Experimental results

According to lab measurements, B4C (ceramic, hot pressed, typical value) has a Young's modulus of 470 GPa.

In the laboratory, Cu (99.90% pure) shows a Young's modulus of 125 GPa.

According to lab measurements, Pt (99.9% Pt, 773 K) has a Young's modulus of 159 GPa.

In the laboratory, Fe (whisker, along [111]) shows a Young's modulus of 294 GPa.

In the laboratory, Cu (polycrystal, randomly oriented grains) shows a Young's modulus of 110 GPa.

In the laboratory, NbN (ε, hexagonal) shows a Young's modulus of 483.4 GPa.

In the laboratory, Al shows a Young's modulus of 76 GPa.

According to lab measurements, NbN (ε, hexagonal) has a Young's modulus of 480 GPa.

In the laboratory, NiTi (polycrystal, B19' martensite, fully oriented martensite, drawn wire, after unloading from 500 MPa, 208 K) shows a Young's modulus of 70 GPa.

According to lab measurements, TiNi has a Young's modulus of 82 GPa.

In the laboratory, Bi (293 K) shows a Young's modulus of 31.4 GPa.

According to lab measurements, BeO (hexagonal, 99.5% dense, 1273 K) has a Young's modulus of 345 GPa.

In the laboratory, SiC (ceramic, hot-pressed, zero porosity) shows a Young's modulus of 420 GPa.

According to lab measurements, Nb (Im-3m, polycrystal, bcc, recrystallized sheet, in vacuum, 873 K) has a Young's modulus of 113.2 GPa.

According to lab measurements, Ni0.51Ti0.49 (polycrystal, austenite, uniaxial loading, strain up to 0.001, 315 K) has a Young's modulus of 67.3 GPa.

In the laboratory, AlB2 shows a Young's modulus of 412 GPa.